Measured properties

As measured, Tb (ideal, residual resistivity subtracted, 150 K) is found to have a resistivity of 64 μΩ cm.
As measured, Bi2Sr2CaCu2O8 (Tc 83 K, along b, 120 K) is found to have a resistivity of 160 μΩ cm.
As measured, Co0.89Ni0.11 (electrodeposited) is found to have a resistivity of 11.6 μΩ cm.
As measured, Au (373 K) is found to have a resistivity of 2.8 μΩ cm.
As measured, Fe (commercial purity, 99.8% Fe) is found to have a resistivity of 10 μΩ cm.
Pt (293 K) was studied experimentally, and its resistivity equals 10.75 μΩ cm.
As measured, Ru (P63/mmc, hcp, 293 K) is found to have a resistivity of 7.2 μΩ cm.
CeRu2Si2 (I4/mmm, average over several specimens, in the basal plane, 295 K) was studied experimentally, and its resistivity equals 85 μΩ cm.
HfSi2 (bulk material, depends strongly on preparation) was studied experimentally, and its resistivity equals 62 μΩ cm.
Sb (in the basal plane, 298 K) was studied experimentally, and its resistivity equals 42.6 μΩ cm.
Sm (rhombohedral, 298 K) was studied experimentally, and its resistivity equals 94 μΩ cm.
Ta (293 K) was studied experimentally, and its resistivity equals 14 μΩ cm.
Cu0.0304Au0.9696 (350 K) was studied experimentally, and its resistivity equals 4.03 μΩ cm.
Sb (current 7 deg from trigonal axis, approximate absolute value, along c, 303 K) was studied experimentally, and its resistivity equals 34.6 μΩ cm.
Mg (P63/mmc, hcp) was studied experimentally, and its resistivity equals 4.27 μΩ cm.
Rb (bcc, 293 K) was studied experimentally, and its resistivity equals 12.5 μΩ cm.
Ir (residual resistivity subtracted, 200 K) was studied experimentally, and its resistivity equals 3.2 μΩ cm.
Ga (solid at the melting point, 302.91 K) was studied experimentally, and its resistivity equals 15.4 μΩ cm.
Au0.927Cr0.073 (293 K) was studied experimentally, and its resistivity equals 33 μΩ cm.
As measured, NbN (Fm-3m, δ, cubic, B1 (rock-salt)) is found to have a resistivity of 60 μΩ cm.
VO2 (rutile or MoO2 type, metallic phase above 340 K, 370 K) was studied experimentally, and its resistivity equals 500 μΩ cm.
As measured, Cu (DC conductivity) is found to have a resistivity of 1.54 μΩ cm.
PtSi was studied experimentally, and its resistivity equals 28 μΩ cm.
Cu (fcc, conductivity, 273 K) was studied experimentally, and its resistivity equals 1.56 μΩ cm.